Values from experiment

composition & method & linear thermal expansion coefficient [10⁻⁶/K] \\
\hline
ZrSi2 (mean value) & experiment & 7.6 \\
Cr (84 K) & experiment & 2.56 \\
SrTiO3 & experiment & 8.8 \\
Cr2(MoO4)3 (P21/c, ceramic, monoclinic, 300 to 623 K) & experiment & 9.8 \\
Al2O3 (thermally grown oxide, 1273 K) & experiment & 9.6 \\
Pd (99.5% purity, 273 to 373 K) & experiment & 11.7 \\
HfSiO4 (298 to 1573 K) & experiment & 3.45 \\
La0.85Sr0.15Ga0.9Mg0.1O3 (orthorhombic, along c, 298 to 673 K) & experiment & 9.83 \\
V2AsC (along c) & experiment & 14 \\
(ZrO2)0.98(Y2O3)0.02 (P42/nmc, tetragonal, along a, 298 to 1073 K) & experiment & 8.97 \\
Zr (Im-3m, β (bcc), high-temperature phase) & experiment & 9.7 \\
Ti (mean up to 100 C) & experiment & 8.5 \\
Cu (linear term of fitted expansion polynomial, at 0 C, 273 K) & experiment & 16.733 \\
AlN (P63mc, wurtzite, reported as isotropic, 298 K) & experiment & 2.56 \\
CaF2 (cubic) & experiment & 18.9 \\
Fe (873 to 1073 K) & experiment & 16.4 \\
Mo5SiB2 (I4/mcm, D8_1, along a, 300 K) & experiment & 7.1 \\
Mg2Al4Si5O18 (P6/mcc, polycrystal, hexagonal cordierite, average linear, crystallized from glass, 295 to 1073 K) & experiment & 1.17 \\
YAlO3 (Nd-doped laser crystal, along a) & experiment & 9 \\
MgO (average) & experiment & 13.5 \\
Po (298 K) & experiment & 23.5 \\
Au (mean from 0 °C, 83.15 to 273.15 K) & experiment & 13.053 \\
Ge (Fd-3m, diamond structure, 283 to 323 K) & experiment & 5.92 \\
Ba8Ga16Ge30 (clathrate type I, 155 to 295 K) & experiment & 12.61 \\
Al2O3 (R-3c, sapphire, oxygen-deficient, 1e18 cm-3 anion vacancies, anomalous low-temperature maximum, along [10-10], 70 K) & experiment & 0.16 \\
Cr (near Néel anomaly, 293 K) & experiment & 4.9 \\
SiO2 (α, hexagonal, mean over range spanning the alpha-beta transition, in the basal plane, 273 to 1273 K) & experiment & 18 \\
Al2O3 (along c, 0 to 273 K) & experiment & 1.95 \\
La0.6Sr0.4Co0.2Fe0.8O3 (perovskite, temperature range not clearly stated) & experiment & 15.3 \\
Zr2(WO4)(PO4)2 (ceramic, orthorhombic, no sintering additive, about 75% dense, 298 to 1003 K) & experiment & -2.325 \\
SiC (ceramic, sintered substrate, 298 to 673 K) & experiment & 3.8 \\
CrO2 (P42/mnm, rutile, in the basal plane, 643 K) & experiment & 13.5 \\